composition	Vickers hardness (experimental) [kgf/mm²]
Ti65V20Si15 (amorphous, melt-quenched ribbon, 100 g load)	610
SiO2 (amorphous, synthetic quartz glass)	870
Fe3O4 (magnetite, natural mineral, mean of reported values)	581
Sn (surface, after 10 days)	10